Experimental results

Li2Sn5 (relative to BaSnO3, 2d site, for Sn, 298 K) by measurement -> isomer shift 2.36 mm/s
Fe0.5Mn0.415Al0.075C0.01 (polycrystal, fcc austenite, relative to alpha-Fe, mean of hyperfine field distribution, for Fe, 298 K) by measurement -> isomer shift -0.14 mm/s
SbSeBr (relative to BaSnO3 source, for Sb, 4.2 K) by measurement -> isomer shift -14.5 mm/s
CeFe4P12 (Im-3, filled skutterudite, relative to Fe, for Fe, 300 K) by measurement -> isomer shift 0.02 mm/s